Values from experiment

Rh (at 650 nm, polished surface, 293 K) | measured | reflectance 81 %
Cu (at 9000 nm, purest commercial copper) | measured | reflectance 98 %
MnOOH (at 470 nm, manganite (γ), middle principal value) | measured | reflectance 18 %
Cu (film, at 400 nm, fresh vacuum-evaporated surface) | measured | reflectance 48 %
Al (at 250 nm, 99.5% purity) | measured | reflectance 87 %
CuBiS2 (at 650 nm, emplectite, upper value of bireflectant pair, read from dispersion curve) | measured | reflectance 41 %
Mo (at 600 nm, polished, 294 K) | measured | reflectance 56 %
PbSnS2 (Pnma, at 700 nm, teallite, R2, polished section) | measured | reflectance 43 %
CaCO3 (at 63000 nm, calcite, residual-ray band) | measured | reflectance 13 %
LaSb (film, at 10100 nm, vacuum deposited on glass at 773 K, 298 K) | measured | reflectance 77 %
VS4 (C2/c, at 700 nm, patronite, R1, minimum of anisotropic section) | measured | reflectance 20 %
Cu2Se (at 580 nm, berzelianite, cubic, natural mineral) | measured | reflectance 23 %